| formula | solid solubility [per cm³], experimental |
|---|---|
| SiC (maximum, doped during sublimation growth, for Sb) | 8e+15 |
| InAs (codoped, Zn/S = 1:3, total Zn + S, for Zn + S, 1073 K) | 4.3e+20 |
| Si (for P, 1373 K) | 1.4e+21 |
| GaAs (maximum, p-type doping, for Zn) | 1e+20 |